Laboratory data

BaB2O4 (at 1060 nm, β, d16, sign undetermined) by measurement -> second-harmonic coefficient 2 pm/V
LiNbO3 (at 1064 nm, d33) by measurement -> second-harmonic coefficient 25.2 pm/V
PbTiO3 (at 1064 nm, tetragonal 4mm, d15) by measurement -> second-harmonic coefficient 33.3 pm/V
ZnO (at 1060 nm, d33 (zzz)) by measurement -> second-harmonic coefficient -7 pm/V